When NpC is measured, the saturation moment per atom is 0.7 μB.
Researchers measured Mn5Ge2 (κ, low-temperature phase, N-type ferrimagnet, compensation point 395 K, 100 K) and found that its saturation moment per atom is 0.14 μB.
Researchers measured Gd2Ni17 (possible nickel contamination, not corrected) and found that its saturation moment per atom is 0.493 μB.
Researchers measured RuSr2Y1.5Ce0.5Cu2O10 (Ru-1222, spontaneous moment, high-field linear part extrapolated to H = 0, 5 K) and found that its saturation moment per atom is 0.0371 μB.
Researchers measured Co2MnSn and found that its saturation moment per atom is 1.27 μB.
When LuFe11Ti (I4/mmm, ThMn12 type, 293 K) is measured, the saturation moment per atom is 1.21 μB.
Researchers measured Gd82Rh18 (amorphous, melt-spun ribbon, in 18 kOe field, 4.2 K) and found that its saturation moment per atom is 4.76 μB.
Researchers measured Na2FeAlF7 (spontaneous moment, extrapolated to 0 K) and found that its saturation moment per atom is 0.0291 μB.
Researchers measured Li(Fe0.6Al0.4)5O8 (absolute saturation, 0 K) and found that its saturation moment per atom is 0.0186 μB.
Researchers measured Mn3SnC (perovskite, ferromagnetic, per Mn atom) and found that its saturation moment per atom is 0.42 μB.
When Ba2Mg2Fe12O22 (Y-type, 0 K) is measured, the saturation moment per atom is 0.182 μB.
Researchers measured Pr2Co5Fe12 (77 K) and found that its saturation moment per atom is 1.84 μB.
Researchers measured Ni0.9Mn0.1 (at elevated temperature, not extrapolated to 0 K, 298 K) and found that its saturation moment per atom is 0.61 μB.
Researchers measured Fe and found that its saturation moment per atom is 2.217 μB.
Researchers measured CeRh3B2 and found that its saturation moment per atom is 0.067 μB.
Researchers measured Fe0.48Rh0.52 (Pm-3m, polycrystal, CsCl type, high-temperature ferromagnetic phase, extrapolated to 0 K with Brillouin function; antiferromagnetic below 350 K) and found that its saturation moment per atom is 1.85 μB.